composition & method & Schottky barrier for electrons [eV] \\
\hline
SiC (P63mc, 4H, as-deposited contact, zero-bias apparent barrier, with IrO2, 298 K) & experiment & 1.64 \\
SiC (P63mc, 6H, n-type, with Pt, 300 K) & experiment & 1.05 \\